ZnS0.5Te0.5
Gap: 2.36 eV

Na2BaSnS4
Gap: 3.27 eV

ZnGa6Pb5S15
Gap: 2.32 eV

antimony sulfoiodide
Gap: 1.84 eV